Values from experiment

Researchers measured ZrC (nonstoichiometric compound, 298 K) and found that its formation enthalpy is -184.5 kJ/mol. Researchers measured SnO2 (P42/mnm, rutile, 298 K) and found that its formation enthalpy is -581 kJ/mol. When KMg3AlSi3O10(OH)2 (phlogopite, from the elements, adjusted for consistency with phase equilibria, 298 K) is measured, the formation enthalpy is -6207.3 kJ/mol. When SiO2 (amorphous, silica glass, 298.15 K) is measured, the formation enthalpy is -903.2 kJ/mol.